Reported measurements

Bi2Sr2Ca2Cu3O10 (pseudo-tetragonal Bi-2223) | experimental | unit cell c = 37.1 Å